Reported measurements

CaTiO3 | lab-measured | breakdown field 300 kV/cm